Q: What standard entropy has been measured for CuCl (298 K)?
A: 86.19 J/(mol K).

Q: What standard entropy has been measured for SiC (α, 298 K)?
A: 16.62 J/(mol K).

Q: What standard entropy has been measured for Pb2SO5?
A: 203.8 J/(mol K).

Task: give the experimental result for In (tetragonal, 298 K).
Answer: standard entropy 57.8 J/(mol K)

Q: What standard entropy has been measured for Na2S2O3 (298 K)?
A: 155 J/(mol K).

Q: What standard entropy has been measured for RbBr (cubic, 298 K)?
A: 108 J/(mol K).

Q: What standard entropy has been measured for CdSO4 (298 K)?
A: 123.1 J/(mol K).

Task: give the experimental result for Ag2CdSnS4 (298 K).
Answer: standard entropy 294.4 J/(mol K)

Task: give the experimental result for LiAlH4.
Answer: standard entropy 79 J/(mol K)

Q: What standard entropy has been measured for MoCl2 (amorphous, 298 K)?
A: 113 J/(mol K).

Q: What standard entropy has been measured for CuCl2(H2O)2 (orthorhombic)?
A: 191 J/(mol K).

Q: What standard entropy has been measured for Ag2S (alpha orthorhombic)?
A: 144.01 J/(mol K).

Q: What standard entropy has been measured for CrS (monoclinic, 298 K)?
A: 64 J/(mol K).

Q: What standard entropy has been measured for ScCl3 (trigonal)?
A: 128 J/(mol K).

Q: What standard entropy has been measured for Ta2O5 (298.15 K)?
A: 142.86 J/(mol K).

Q: What standard entropy has been measured for CaCO3 (R-3c, calcite, 298 K)?
A: 92.95 J/(mol K).

Q: What standard entropy has been measured for KMg3AlSi3O10(OH)2 (phlogopite, 298.15 K)?
A: 334.16 J/(mol K).

Q: What standard entropy has been measured for LiH (298 K)?
A: 20.6 J/(mol K).

Q: What standard entropy has been measured for PH4I (tetragonal, 298 K)?
A: 123 J/(mol K).

Task: give the experimental result for Au (298 K).
Answer: standard entropy 47.5 J/(mol K)

Task: give the experimental result for NiCl2(H2O)2 (298 K).
Answer: standard entropy 175.7 J/(mol K)

Task: give the experimental result for CdCl2 (298 K).
Answer: standard entropy 115.32 J/(mol K)

Task: give the experimental result for MoCl3.
Answer: standard entropy 118.16 J/(mol K)

Q: What standard entropy has been measured for CaF2 (α, 298 K)?
A: 68.86 J/(mol K).

Task: give the experimental result for NbCl5 (298 K).
Answer: standard entropy 210.9 J/(mol K)

Task: give the experimental result for K2SO4 (orthorhombic, 298 K).
Answer: standard entropy 175.6 J/(mol K)

Task: give the experimental result for Zn2TiO4 (Fd-3m, spinel, 298 K).
Answer: standard entropy 137 J/(mol K)

Task: give the experimental result for NbC (cubic, 298 K).
Answer: standard entropy 35.4 J/(mol K)

Task: give the experimental result for H3BO3 (298.15 K).
Answer: standard entropy 88.74 J/(mol K)

Q: What standard entropy has been measured for BaSO4 (barite, 298 K)?
A: 132.21 J/(mol K).

Q: What standard entropy has been measured for Pd (298 K)?
A: 37.8 J/(mol K).

Task: give the experimental result for CaSiO3 (wollastonite, 298 K).
Answer: standard entropy 81.03 J/(mol K)